When Cr (polycrystal, iodide, arc-cast, swaged, annealed 600 C, 99.99% pure) is measured, the Vickers hardness is 230 kgf/mm².
Researchers measured Rh0.57Pt0.43 (Fm-3m, 30 g load, natural grain) and found that its Vickers hardness is 165 kgf/mm².
When Mg5Th (second-phase crystals in Mg alloy, 523 K) is measured, the Vickers hardness is 222 kgf/mm².
When Rh (fcc) is measured, the Vickers hardness is 120 kgf/mm².
Researchers measured CdSiAs2 (chalcopyrite, microhardness, load 0.2-0.5 N) and found that its Vickers hardness is 600 kgf/mm².
When Zr2(Fe0.75Ni0.25) (polycrystal, body-centred tetragonal Zr2Fe type, phase in diffusion layer heated at 960 C, approximate composition) is measured, the Vickers hardness is 430 kgf/mm².
When Ru is measured, the Vickers hardness is 350 kgf/mm².
Researchers measured Al2O3 (corundum, 298 K) and found that its Vickers hardness is 2100 kgf/mm².
Researchers measured Mg12Nd (second-phase crystals in Mg alloy, 293 K) and found that its Vickers hardness is 186 kgf/mm².
When Pd0.772Cu0.228 (soft condition) is measured, the Vickers hardness is 100 kgf/mm².
Researchers measured Si3N4 (HV1, 298 K) and found that its Vickers hardness is 1500 kgf/mm².
Researchers measured Fe3C and found that its Vickers hardness is 800 kgf/mm².
When CoCrFeNiAl0.3Cu0.7Si0.1B0.15 (film, fcc, laser-clad coating, 0.5 kgf load, dendritic segregation) is measured, the Vickers hardness is 312 kgf/mm².
Researchers measured HfC (Fm-3m, NaCl type) and found that its Vickers hardness is 2600 kgf/mm².
Researchers measured CrSi2 (P6222, C40, 100 g load) and found that its Vickers hardness is 1150 kgf/mm².
Researchers measured TiC0.53 (film, 50 g load) and found that its Vickers hardness is 2000 kgf/mm².
When FeOOH (goethite, 100 g load, average, natural mineral) is measured, the Vickers hardness is 667 kgf/mm².
Researchers measured Al5Nb34Ti25V5Zr31 (bcc) and found that its Vickers hardness is 323 kgf/mm².
Researchers measured Fe1.5Cr0.2 (Pm-3m, chromferide, 100 g load) and found that its Vickers hardness is 260 kgf/mm².
Researchers measured VC (Fm-3m, NaCl type) and found that its Vickers hardness is 2010 kgf/mm².
When MnS (alabandite, natural mineral, 100 g load) is measured, the Vickers hardness is 251 kgf/mm².
When Ce (fcc, 10 kg load) is measured, the Vickers hardness is 29 kgf/mm².
When Mo (186 K) is measured, the Vickers hardness is 267 kgf/mm².
Researchers measured W (Im-3m, bcc, annealed, 298 K) and found that its Vickers hardness is 350 kgf/mm².
When CuMnO2 (crednerite, micro-indentation, printed as VHN with subscript 2 (load)) is measured, the Vickers hardness is 200 kgf/mm².
Researchers measured Ni (film, electrodeposited coating, as-deposited, fine-grained) and found that its Vickers hardness is 288 kgf/mm².
When VN (Fm-3m, B1) is measured, the Vickers hardness is 1500 kgf/mm².
Researchers measured NbC (Fm-3m, NaCl type) and found that its Vickers hardness is 2400 kgf/mm².
When Si (approximate value) is measured, the Vickers hardness is 900 kgf/mm².
When V (polycrystal, 99.95% pure, iodide, recrystallized) is measured, the Vickers hardness is 55 kgf/mm².
When Ti (polycrystal, commercially pure, 298 K) is measured, the Vickers hardness is 150 kgf/mm².
When Cu (film, electrodeposited on Cu, DC 11 A/dm2) is measured, the Vickers hardness is 81 kgf/mm².